Experimental results

## ZnO ((0001) face, O-terminated, n-type, with Ag)
Measured results
Schottky barrier for electrons: 0.69 eV

## Si (with PtSi)
Measured results
Schottky barrier for electrons: 0.84 eV

## GaAs ((110) face, n-type, UHV-cleaved, metal deposited in situ, with Au)
Measured results
Schottky barrier for electrons: 0.92 eV

## Si (n-type, with Zr)
Measured results
Schottky barrier for electrons: 0.55 eV

## GaN (n-type, chemically cleaned, air-exposed, with Al)
Measured results
Schottky barrier for electrons: 0.8 eV

## Si (n-type Si, with Ru2Si3)
Measured results
Schottky barrier for electrons: 0.72 eV

## ZnO (chemically cleaned, air-exposed, with Au)
Measured results
Schottky barrier for electrons: 0.67 eV

## GaN (film, n-type, unintentionally doped, HVPE-grown, with Au)
Measured results
Schottky barrier for electrons: 0.94 eV

## InP (n-type, Pt deposited by in situ electrochemical process, with Pt)
Measured results
Schottky barrier for electrons: 0.86 eV

## Si (n-type, cleaved surface, with Ni)
Measured results
Schottky barrier for electrons: 0.68 eV

## Si ((100) face, n-type Si, polycrystalline metal, with IrSi)
Measured results
Schottky barrier for electrons: 0.95 eV

## Si (amorphous, film, hydrogenated amorphous silicon (a-Si:H), with Pd)
Measured results
Schottky barrier for electrons: 0.98 eV

## GaAs (n-type, with W, 300 K)
Measured results
Schottky barrier for electrons: 0.77 eV

## GaAs (n-type, CE surface, with Au, 300 K)
Measured results
Schottky barrier for electrons: 0.92 eV

## GaAs ((100) face, n-type, clean surface, with Bi)
Measured results
Schottky barrier for electrons: 0.79 eV

## GaAs ((100) face, n-type, clean surface, with Ti)
Measured results
Schottky barrier for electrons: 0.83 eV

## InP ((100) face, n-type, chemically etched surface, with Ni, 300 K)
Measured results
Schottky barrier for electrons: 0.36 eV

## SiC (P63mc, 4H, with Ni)
Measured results
Schottky barrier for electrons: 1.59 eV

## SiO2 (amorphous, film, relative to Al barrier taken as 3.2 eV, with Ni)
Measured results
Schottky barrier for electrons: 3.6 eV

## Si ((110) face, epitaxial interface, possibly 8-fold, with CoSi2)
Measured results
Schottky barrier for electrons: 0.7 eV

## Si ((111) face, type B (twinned) epitaxial interface, with NiSi2)
Measured results
Schottky barrier for electrons: 0.79 eV

## Si (n-type Si, with WSi2)
Measured results
Schottky barrier for electrons: 0.67 eV

## GaN (recessed anode on AlGaN/GaN diode, metal contacts GaN channel sidewall, with Cr, 298 K)
Measured results
Schottky barrier for electrons: 0.27 eV

## Si (n-type, Pt silicide formed at interface by annealing, with Pt)
Measured results
Schottky barrier for electrons: 0.85 eV

## GaAs (vacuum-cleaved surface, with Be, 298 K)
Measured results
Schottky barrier for electrons: 0.82 eV

## ZnO (n-type, highest reported value, with Cu, 300 K)
Measured results
Schottky barrier for electrons: 0.45 eV

## SiC (P63mc, film, (0001) face, 4H, n-type, as deposited, with Pt)
Measured results
Schottky barrier for electrons: 1.883 eV

## GaN (with Pd)
Measured results
Schottky barrier for electrons: 1.11 eV

## GaN ((0001) face, laterally homogeneous, image-force corrected, with Ni)
Measured results
Schottky barrier for electrons: 0.84 eV

## GaAs ((100) face, effective, 0.1 V reverse bias, n-type, NH4OH-treated surface, NH4OH step first, with Ni)
Measured results
Schottky barrier for electrons: 0.48 eV

## Si ((111) face, type-B epitaxial NiSi2, rotated 180 deg about surface normal, with NiSi2)
Measured results
Schottky barrier for electrons: 0.79 eV

## ZnS (n-type; average where reported values spread, with Ag, 300 K)
Measured results
Schottky barrier for electrons: 1.81 eV